Al2O3 (film, at 500 nm, evaporated film, average value, depends on substrate temperature) by measurement -> refractive index 1.6
Rb2Mn2(SO4)3 (at 450-650 nm) by measurement -> refractive index 1.6
MgO (film, at 400 nm, thin buffer layer on Si) by measurement -> refractive index 1.7266
EuF2 (at 589 nm) by measurement -> refractive index 1.555
Na6(CO3)(SO4)2 (at 589 nm, burkeite, artificial material, middle principal value) by measurement -> refractive index 1.49
Cu3Ba(VO4)2(OH)2 (at 589 nm, vesignieite, greatest principal value) by measurement -> refractive index 2.08
CoSO4(H2O)7 (at 589 nm, bieberite, artificial crystals, least principal value) by measurement -> refractive index 1.4748
TiO2 (at 589 nm, rutile, mean of highest and lowest indices) by measurement -> refractive index 2.75